In the laboratory, GaAs (intrinsic, 300 K) shows a hole mobility of 450 cm²/(V s).